Experimental results

Task: give the experimental result for TiO2 (P42/mnm, rutile, from elastic constants and density, along [110]).
Answer: longitudinal speed of sound 9923 m/s

Q: What longitudinal speed of sound has been measured for TiO2 (P42/mnm, rutile, from elastic constants and density, along [001])?
A: 10671 m/s.

Task: give the experimental result for Zn (293 K).
Answer: longitudinal speed of sound 3890 m/s

Task: give the experimental result for O2 (polycrystal, α, 14 K).
Answer: longitudinal speed of sound 1810 m/s

Q: What longitudinal speed of sound has been measured for TiO2 (along [100])?
A: 8015 m/s.

Task: give the experimental result for Ni (quasi-longitudinal, bicrystal grain 1, parallel to the interface).
Answer: longitudinal speed of sound 6008 m/s

Task: give the experimental result for Zn4Si2O7(OH)2(H2O) (hemimorphite, near a-c plane; along = direction cosines, along [-0.938,0.021,0.345], 298 K).
Answer: longitudinal speed of sound 5253 m/s

Q: What longitudinal speed of sound has been measured for SiO2 (quartz, along a)?
A: 5720 m/s.

Task: give the experimental result for Cu0.7Zn0.3 (brass, 70% Cu 30% Zn).
Answer: longitudinal speed of sound 4700 m/s

Q: What longitudinal speed of sound has been measured for GaAs (along [001], 4 K)?
A: 4730 m/s.

Q: What longitudinal speed of sound has been measured for Na2CoGeO4 (orthorhombic, along [001])?
A: 5430 m/s.

Q: What longitudinal speed of sound has been measured for Ba0.4Na0.2NbO3 (mm2, piezoelectrically stiffened, thickness-extensional mode, along c)?
A: 6150 m/s.

Task: give the experimental result for Al (along [100]).
Answer: longitudinal speed of sound 6300 m/s

Task: give the experimental result for Y (P63/mmc, α).
Answer: longitudinal speed of sound 4280 m/s

Q: What longitudinal speed of sound has been measured for Bi2Te3 (bulk reference value)?
A: 2600 m/s.

Task: give the experimental result for LiNbO3 (along a).
Answer: longitudinal speed of sound 6550 m/s

Task: give the experimental result for Sn (rolled, 298 K).
Answer: longitudinal speed of sound 3320 m/s

Task: give the experimental result for Fe (polycrystal, isotropic, unbounded solid, 293 K).
Answer: longitudinal speed of sound 5950 m/s

Q: What longitudinal speed of sound has been measured for Nb (Im-3m, bcc, 293 K)?
A: 5100 m/s.

Task: give the experimental result for Ba8Ga16Ge30 (clathrate, 298 K).
Answer: longitudinal speed of sound 4500 m/s

Q: What longitudinal speed of sound has been measured for NaCN (Fm-3m, cubic, NaCl type (NaCN I), along [111], 293 K)?
A: 3403 m/s.

Task: give the experimental result for Bi6Cu2Se3.2Cl0.8O6 (polycrystal).
Answer: longitudinal speed of sound 2975 m/s

Q: What longitudinal speed of sound has been measured for Au (along [111])?
A: 3400 m/s.

Q: What longitudinal speed of sound has been measured for NH4H2PO4 (along c)?
A: 4300 m/s.